In the laboratory, Sn (white tin) shows a heat of fusion of 1.7 kcal/mol.